Reported measurements

## Y3Co0.5Ni12.5B2 (average per 3d atom (Co and Ni))
Measured results
effective paramagnetic moment: 1.16 μB

## Cs3Mo2Br9 (at 298 K, Mo-Mo bonded pairs, for Mo, 298 K)
Measured results
effective paramagnetic moment: 0.8 μB

## CsRu(SO4)2(H2O)12 (polycrystal, β-alum, for Ru, 2.6 to 200 K)
Measured results
effective paramagnetic moment: 1.92 μB

## MnSiO3 (triclinic, for Mn)
Measured results
effective paramagnetic moment: 5.91 μB

## VCl3 (for V, 293 K)
Measured results
effective paramagnetic moment: 2.74 μB

## Ru(NH3)6Cl3 (low-spin, for Ru, 300 K)
Measured results
effective paramagnetic moment: 2.13 μB

## PuCoGa5 (modified Curie-Weiss fit, for Pu)
Measured results
effective paramagnetic moment: 0.7 μB

## Mn3Zn0.8Co0.2N (Pm-3m, polycrystal, antiperovskite, for Mn)
Measured results
effective paramagnetic moment: 2 μB

## CeAl2 (for Ce)
Measured results
effective paramagnetic moment: 2.54 μB

## EuOs4P12 (Im-3, filled skutterudite, for Eu)
Measured results
effective paramagnetic moment: 7.64 μB

## GdCo3B2 (per formula unit, one Gd, for Gd)
Measured results
effective paramagnetic moment: 7.7 μB

## Mn0.65Rh0.35 (for Mn)
Measured results
effective paramagnetic moment: 2.37 μB

## Co0.999Ni0.001Sb3 (polycrystal, per Ni, undoped CoSb3 susceptibility subtracted, for Ni)
Measured results
effective paramagnetic moment: 2.027 μB

## TcCl4 (for Tc, 298 K)
Measured results
effective paramagnetic moment: 3.14 μB

## VOCl2 (for V, 296 K)
Measured results
effective paramagnetic moment: 1.4 μB

## CrS (C2/c, for Cr)
Measured results
effective paramagnetic moment: 4.22 μB

## ReOF4 (for Re, 130 K)
Measured results
effective paramagnetic moment: 1.24 μB

## TbNi2B2C (directional average, for Tb, 150 to 300 K)
Measured results
effective paramagnetic moment: 9.91 μB

## GdAg (Pm-3m, CsCl type, for Gd)
Measured results
effective paramagnetic moment: 8.57 μB

## DyAu2In (Fm-3m, L2_1 (Heusler), for Dy)
Measured results
effective paramagnetic moment: 10.8 μB

## HoIn3 (Pm-3m, AuCu3 type, for Ho)
Measured results
effective paramagnetic moment: 10.65 μB

## NdNiSn (Pnma, TiNiSi type, for Nd)
Measured results
effective paramagnetic moment: 4.2 μB

## DyRhIn5 (P4/mmm, HoCoGa5 type, Curie-Weiss fit above 150 K, 0.1 T, for Dy, along [001])
Measured results
effective paramagnetic moment: 10.39 μB

## Mn3Zn0.1Co0.9N (Pm-3m, polycrystal, antiperovskite, for Mn)
Measured results
effective paramagnetic moment: 3.68 μB